Values from experiment

composition & method & superconducting temperature [K] \\
\hline
Tl1.48Ba1.9La0.1CuO5.27 (polycrystal, after O2 annealing) & experiment & 26 \\
Sc3CoC4 (resistive onset, broad transition, zero resistance only near 0.25 K) & experiment & 4.5 \\